{"formula": "In0.53Ga0.47As (shallow acceptor, for Zn)", "source": "lab-measured", "defect level above the valence band [meV]": 22}